Experimental results

composition	Schottky defect formation energy (experimental) [eV]
NaCl (Fm-3m, rock salt)	2.3
KF (Fm-3m, rock salt, Schottky pair)	2.6
CsI	1.9
RbI (Fm-3m, NaCl structure)	2.1
NaF	2.7
KCl (doped material)	2.5
NaBr	2.2